Values from experiment

| composition | thermal conductivity [W/(cm K)], experimental |
|---|---|
| Ca0.19Ba0.81TiO3 (specimen density 5.28 g/cm3, 314.2 K) | 0.033 |